Experimental results

compound	cohesive energy (experimental) [kJ/mol]
Ar (solid, sublimation enthalpy near melting point)	7.5
Pa (standard enthalpy of atomization)	563
Th (enthalpy of atomisation at 298.15 K, 298 K)	597.5
Xe (fcc, extrapolated to 0 K and zero pressure, 0 K)	16
Hf (standard sublimation enthalpy, 298 K)	618.4
Rh (Fm-3m, A1 (fcc), enthalpy of sublimation at 298 K, 298 K)	553.1
Ho (standard enthalpy of atomization)	301
Ni (enthalpy of atomization at 25 °C, 298 K)	430
C (cubic (diamond), atomization energy from thermochemical data at 298 K, 298 K)	715
H3BO3 (standard enthalpy of atomisation, 298 K)	3057.5
U (enthalpy of vaporization at 298 K, 298 K)	536
Cd (hcp, standard enthalpy of atomisation, 298 K)	112
W (standard enthalpy of atomisation at 298.15 K, 298 K)	849.4
Fe (enthalpy of atomization from standard state, 298 K)	415
In (standard enthalpy of atomization at 25 C, most stable form, 298 K)	244
Eu (enthalpy of atomisation at 298 K, not 0 K, 298 K)	177.4
Al	329.7
Fe (sublimation enthalpy at 293 K, not 0 K, 293 K)	415
K (Im-3m, bcc, enthalpy of sublimation, 293.15 K)	90
S (standard enthalpy of atomisation, 298 K)	278.8
As (heat of atomization)	287
Xe (Fm-3m, fcc, extrapolated to 0 K and zero pressure)	16
In (standard enthalpy of atomisation, 298 K)	243
Cs (atomisation enthalpy at 298 K, 298 K)	78